Consider BaTa2O6, which has an energy gap of 4.1 eV. The conduction band of Sr5Ta4O15 lies approximately 4.75 eV above its valence band.